| compound | superconducting temperature [K], experimental |
|---|---|
| Bi2Sr2CaCu2O8 (doping-dependent, sample with 28 meV gap) | 86 |
| Hg0.8Cr0.2Ba2Ca2Cu3O8.1 (1223, after annealing, midpoint, nominal composition before annealing) | 104 |
| YBaSrCu3O7 (maximum value) | 84 |
| Cu2Ba2Ca3Cu4O12 (Cu-2234, highest reported, nominal oxygen content) | 113 |
| V0.5Ti0.5 (Im-3m, bcc) | 7.3 |
| RhSn2 (I4/mcm, C16) | 0.6 |
| AuAl2 (approximate value) | 0.15 |
| TlMo3Se3 (hP14) | 4 |
| Pr1.87Ce0.13CuO4 (electron-doped, slightly oxygen-deficient (O4-delta, delta unspecified)) | 17 |
| La76Au24 (amorphous, melt-quenched metallic glass) | 3.3 |
| LaPt4Ge12 | 8.3 |
| Th0.99935U0.00065 | 0.86 |
| (Nb0.95Mo0.05)3Al (Pm-3n, Cr3Si type) | 13.4 |
| V0.5Os0.5 (Pm-3n, A15) | 5.15 |
| V3Si (Pm-3n, A15) | 16.86 |
| Nb0.34Ti0.66 (50 wt% Ti alloy) | 8.5 |
| Co0.28Y0.72 | 0.34 |
| Zr0.9013Lu0.0987P1.303Se0.556 (P4/nmm, PbFCl type, onset, composition by EDS, nominal Zr0.5Lu0.5PSe) | 6.91 |
| Cu0.64Bi2Se3 (Cu-intercalated Bi2Se3) | 2.2 |
| Nb3Sn (Pm-3n, film, A15, disordered film deposited below 600 C, residual resistivity 197 uohm cm) | 2.4 |
| Ti0.25Zr0.53Nb0.22 (cast, deformed, annealed 0.5 h at 900 C, deformed again) | 7.3 |
| C0.66Th0.13Y0.21 (C3Pu2 type) | 17 |
| Sn (film, deposited on cryogenic substrate) | 4.7 |
| MoN (Fm-3m, film, B1 (NaCl type), highest of ion beam deposited films, a(200) about 4.25 A, nitrogen content not exactly known) | 12.8 |